Experimental results

Nb | experimental | elastic constant C12 139 GPa
Ag (cubic, adiabatic, 298 K) | experimental | elastic constant C12 93 GPa